## Cu2MnGeSe4 (orthorhombic)
Measured results
unit cell: b = 6.865 Å

## Pb5Sn3Sb2S14 (franckeite)
Measured results
unit cell: a = 46.85 Å, b = 11.62 Å, c = 17.28 Å

## Pa (α, body-centred tetragonal, 298 K)
Measured results
unit cell: a = 3.929 Å, c = 3.241 Å

## U2N3 (powder, Mn2O3 type)
Measured results
unit cell: a = 10.688 Å

## BaAl2Si2O8 (celsian)
Measured results
unit cell: a = 8.64 Å, b = 13.05 Å, c = 14.4 Å

## La (P63/mmc, α, 298 K)
Measured results
unit cell: a = 3.77 Å

## InGaCuO4 (R-3m, (1,1)-type)
Measured results
unit cell: c = 24.79 Å

## Fe2(SO4)3(H2O)7 (kornelite)
Measured results
unit cell: a = 14.3 Å, b = 20.12 Å, c = 5.425 Å

## TbCuSn (P63/mmc, CaIn2 type)
Measured results
unit cell: a = 4.509 Å, c = 7.291 Å

## PbO (P4/nmm, litharge (red, α, B10 type))
Measured results
unit cell: c = 5.008 Å

## Fe3O4 (from fit to thermal expansion data, at 0 C, 273 K)
Measured results
unit cell: a = 8.394 Å

## Mo42Cr18Ni40 (P)
Measured results
unit cell: a = 9.07 Å, b = 16.983 Å, c = 4.752 Å